Values from experiment

## NaUF4 (middle principal value)
Experimental results
refractive index: 1.564

## NH4Al(SO4)2(H2O)12 (at 589 nm, ammonia alum)
Experimental results
refractive index: 1.4594

## KIO2F2 (at 1064 nm, least principal value)
Experimental results
refractive index: 1.554

## CaSO3(H2O)0.5 (Pbcn, at 589 nm, hannebachite, middle principal value)
Experimental results
refractive index: 1.6